Experimental results

formula & method & Néel temperature [K] \\
\hline
CeAl2 (Fd-3m, MgCu2 type) & experiment & 4 \\
NaFeP2O7 (monoclinic, zero applied field) & experiment & 29.2 \\
KFeF3 (perovskite) & experiment & 113 \\
UCu3.1Ga1.9 (P6/mmm, CaCu5 type) & experiment & 9.4 \\